formula	Seebeck coefficient (lab-measured) [μV/K]
SrTi0.8Nb0.2O3 (film, n-type degenerate, 100 nm thick, printed as absolute value, 298 K)	-108